PtTh has no band gap: it is a metal.

For CePt3Si, the band gap is zero.

PtFe is metallic, so its band gap is 0 eV.

PtCo has no band gap: it is a metal.